Ti2AlC is a metal (E_g = 0 eV).

Bismuth tetratitanate is characterized by a band gap of approximately 3.24 eV.

TiNi2Sn is a metal, with no band gap.

Titanium digermanide (TiGe2) has a band gap of 0 eV. It is a metal.